Reported measurements

composition	highest zone-centre phonon (experimental) [cm⁻¹]
AlN (F-43m, zincblende, LO mode)	902
BN (polycrystal, hexagonal, E1u LO mode, E perpendicular to c)	1610
GaAs (F-43m, zincblende, LO mode)	292
GeO2 (P42/mnm, rutile, B2g Raman)	870